UO2 (at 400 nm, uraninite, natural mineral, mean value, in air) | lab-measured | reflectance 15.8 %
Au (film, at 2000 nm, applied by dusting) | lab-measured | reflectance 96.5 %